Experimental results

compound & method & static permittivity \\
\hline
Sb2O3 (1.5-2 kHz, 298 K) & experiment & 12.8 \\
Ba2La2TiNb2O12 (ceramic, at microwave frequency) & experiment & 42.7 \\
BaSO4 (barite, principal axis 2) & experiment & 12.6 \\
BiFeO3 (R3c, rhombohedrally distorted perovskite, approximate intrinsic value at low temperatures, 1 Hz to 1 MHz) & experiment & 80 \\
Al2O3 (ceramic, approximate, dense substrate) & experiment & 10 \\
Ca2B6O11(H2O)5 (colemanite, tensor component 11, at 1 kHz, along a, 293 K) & experiment & 20 \\
SbSI (approximate, at 1-100 kHz, in the basal plane, 298 K) & experiment & 25 \\
ZnO (hexagonal, constant stress, in the basal plane) & experiment & 9.16 \\
LiTaO3 (X-cut, 112° rotated Y-propagation SAW substrate) & experiment & 42 \\
PbZr0.52Ti0.48O3 (film, at 1 MHz, sol-gel film on platinized Si) & experiment & 970 \\
LiTaO3 (36° Y-cut substrate) & experiment & 47 \\
Pb0.8Bi0.2ZrO3 (ceramic, orthorhombic perovskite, approximate value) & experiment & 610 \\
GaS (P63/mmc, hexagonal, along c) & experiment & 5.9 \\
CaWO4 (I41/a, along c) & experiment & 9.7 \\
ZnAl2O4 (Fd-3m, ceramic, spinel, microwave frequency, sintered at 1425 C, annealed at 1000 C) & experiment & 8.5 \\
KCl (at 1 kHz, 293 K) & experiment & 4.9 \\
Ba4.2Sm2.76Nd6.44Ti18O54 (ceramic, microwave frequency) & experiment & 86 \\
Pb0.25Ca0.75(Mg0.3333Nb0.6667)0.75Ti0.25O3 (ceramic, microwave frequency) & experiment & 60 \\
As2Se3 (amorphous, at wavelength 10^8 um (about 3 MHz), 298 K) & experiment & 8.87 \\
NH4Cl (solid, static field, 298 K) & experiment & 6.96 \\
Li0.5Bi0.5MoO4 (ceramic, microwave frequency, 88.5% dense, cold sintered, pressed at room temperature then heated) & experiment & 37.1 \\
AlN (ceramic, real part, microwave absorber matrix) & experiment & 8.1 \\
Li2TiO3 (ceramic, microwave frequency) & experiment & 22 \\
Bi2SeO5 (approximate, holds even in ultra-thin layers) & experiment & 20 \\